compound	unit cell (lab-measured)
RbO3 (253 K)	a = 6.45 Å, b = 6.02 Å, c = 8.76 Å
Pb0.65Mn2.85Ga3S8 (hexagonal)	a = 16.8 Å, c = 3.72 Å
P (I-43m, α-P4 white, cubic)	a = 18.51 Å
GaSe (hexagonal)	a = 3.75 Å
Cu2Se (Fm-3m, fluorite type)	a = 5.76 Å
Nb6Sn5 (β-Ti6Sn5 type, orthorhombic)	a = 5.65 Å
Cs2PuF6 (orthorhombic)	a = 12.14 Å, b = 7.16 Å, c = 4.06 Å
PbSO4 (anglesite)	a = 8.47 Å, b = 5.39 Å, c = 6.94 Å
RbDy2Cl7 (orthorhombic)	a = 12.88 Å, b = 6.93 Å, c = 12.67 Å
Mn2Sn0.875Ge0.125O4 (Fd-3m, spinel)	a = 8.82 Å
Ag0.5Pb1.75GeSe4 (cubic)	a = 14.59 Å
Pb5Sb8S17 (plagionite)	a = 13.49 Å
Mn2As (powder, tetragonal, x-ray cell, magnetic cell doubled along c, 298 K)	c = 6.28 Å
SiO2 (quartz, natural mineral)	a = 4.92 Å
AgCuSe (orthorhombic, phase coexisting with Cu2Se in Ag0.4Cu1.6Se crystal, 373 K)	a = 4.11 Å, b = 20.39 Å, c = 6.29 Å
Cs2PbCu(NO2)6 (β, 323 K)	a = 11.03 Å, b = 11 Å, c = 10.75 Å
AuCu (disordered cubic)	a = 3.85 Å
TlFeSe2 (monoclinic)	a = 12.02 Å, b = 5.5 Å, c = 7.13 Å
SrLaAlO4 (I4/mmm, tetragonal)	a = 3.75 Å, c = 12.62 Å
La2(WO4)3 (monoclinic)	a = 11.65 Å, b = 11.83 Å, c = 7.89 Å
Sr8BiNa(PO4)6F2 (P63/m, apatite)	a = 9.73 Å, c = 7.29 Å
Mg2Si (cF12)	a = 6.35 Å
Na2TiF6 (twinned crystal, pseudo-trigonal)	c = 5.08 Å
Si3N4 (β, hexagonal)	a = 7.6 Å, c = 2.91 Å